Reported measurements

[experimental] NaCu(CN)2(H2O)2 (within the polymeric chain, for Cu-C): bond length = 1.9 Å
[experimental] Be(NO3)2(H2O)4 (I-42d, longer of two distinct bonds, for N-O): bond length = 1.3 Å
[experimental] S (C2/c, S10, monoclinic, mean intramolecular bond length, for S-S, 163 K): bond length = 2.1 Å
[experimental] LuVO4 (I41/amd, zircon, shorter of two Lu-O sets, for Lu-O, 298 K): bond length = 2.3 Å